Reported measurements

When BeO (ceramic, 99% pure) is measured, the Vickers hardness is 12 GPa.
Researchers measured TiN (polycrystal, nanocrystalline, grain size 30-40 nm, load 0.3 N, pore-free value, N-deficient with C and O impurities) and found that its Vickers hardness is 28.8 GPa.
Researchers measured Ni (polycrystal, spark plasma sintered at 850 C, 99.0% dense, 17 um grains) and found that its Vickers hardness is 1.01 GPa.
When Al2O3 (R-3c, corundum) is measured, the Vickers hardness is 20 GPa.
When Al2SiO4F2 (topaz, microhardness) is measured, the Vickers hardness is 14.3 GPa.
When SiO2 (amorphous, fused silica) is measured, the Vickers hardness is 7.6 GPa.
When Si (298 K) is measured, the Vickers hardness is 10.3 GPa.
Researchers measured Fe3C (298 K) and found that its Vickers hardness is 11.5 GPa.
When Al3Ti (Meyer hardness, 1.08 HV, load about 2 N) is measured, the Vickers hardness is 5.335 GPa.
Researchers measured PbS (polycrystal, PECS sintered) and found that its Vickers hardness is 0.72 GPa.
When ZnS (multispectral grade) is measured, the Vickers hardness is 1.5 GPa.
Researchers measured TiN (ceramic, load 5 N, nanocrystalline, sintered 1200 C at 4 GPa, 1-3% porosity, 1173 K) and found that its Vickers hardness is 7.1 GPa.